Experimental results

Al4SiO8 (mullite, 298 K) was studied experimentally, and its elastic constant C44 equals 109.49 GPa.